Measured properties

Q: What density has been measured for GaSe (hexagonal, 300 K)?
A: 5 g/cm³.